{"formula": "Na0.02Ca0.98Al1.98Si2.02O8 (plagioclase, var. anorthite, at radio frequencies)", "source": "experimental", "static permittivity": 7.14}
{"formula": "Bi3.5Nd0.5Ti3O12 (ceramic)", "source": "experimental", "static permittivity": 132}
{"formula": "CaF2 (cubic, 300 K)", "source": "experimental", "static permittivity": 6.81}
{"formula": "AlN (hexagonal, at 7 GHz)", "source": "experimental", "static permittivity": 8.2}
{"formula": "ZnS (F-43m, zincblende, low frequency)", "source": "experimental", "static permittivity": 8.9}
{"formula": "Se (amorphous, 1 kHz to 25 GHz, 298 K)", "source": "experimental", "static permittivity": 6}
{"formula": "Gd2(MoO4)3 (unclamped (constant stress), 298 K)", "source": "experimental", "static permittivity": 10}
{"formula": "Al2O3 (ceramic, dense alumina, >99% Al2O3, at 48-62 Hz)", "source": "experimental", "static permittivity": 9}
{"formula": "GaAs (zincblende, 300 K)", "source": "experimental", "static permittivity": 12.4}
{"formula": "Zr0.91Sn0.09TiO4 (ceramic, disordered (high-temperature form), at 8.7 GHz, 94% dense, quenched, cation-disordered)", "source": "experimental", "static permittivity": 38.6}
{"formula": "MgO (at 100 Hz, 298 K)", "source": "experimental", "static permittivity": 9.65}
{"formula": "KTaO3 (cubic, 180.3 K)", "source": "experimental", "static permittivity": 375}